Reported measurements

- Nb2O5 (298 K): formation enthalpy (experimental) -454.7 kcal/mol